Cadmium diarsenide (CdAs2) possesses a band gap of 1.0 eV.

Hg0.8Cd0.2Te is known to have a band gap of 0.17 eV.

The valence and conduction bands of CdTm2S4 are separated by 2.4 eV.

The band gap of cadmium(II) fluoride (CdF2) is 8.0 eV.